Reported measurements

compound, source, activation energy of diffusion [eV]
"Cu0.948Zn0.052 (α-brass, for Zn, 1043 to 1193 K)", measured, 1.73
CoO (for Co), measured, 1.6659
"TaSi2 (amorphous, for P, 933 to 1183 K)", measured, 0.76
"Y2O3 (polycrystal, in air, from oxidation, for O, 1273 to 1773 K)", measured, 2.54
"InP (for Fe, 873 to 1223 K)", measured, 2
"TiAl (γ, Ti-(53-56) at.% Al, for Al)", measured, 3.71
"Si (interstitial diffusion, for Zn)", measured, 1.4
"Zn (dilute, for Ga, along c, 611 to 688 K)", measured, 0.797
"Si (intrinsic silicon, component via neutral vacancies, for As)", measured, 3.44
"GaAs (for Sn, 1173 to 1373 K)", measured, 2.7
"Ge (for O, 558 to 1033 K)", measured, 2.08
"SiC (quick diffusion branch, from vapor phase, for Be)", measured, 3.1
"Cu (for T, 720 to 1200 K)", measured, 0.378
"SrF2 (Fm-3m, fluorite type, for Sr, 1273 to 1473 K)", measured, 4.3
Si (for Si), measured, 4.75
"Mo (for N, 1473 to 2273 K)", measured, 1.1275